Experimental results

formula, source, thermal conductivity [W/(m K)]
"YLiF4 (I41/a, tetragonal, undoped, 300 K)", experimental, 6.3
"Zn (commercially pure, at 60% of melting temperature)", experimental, 111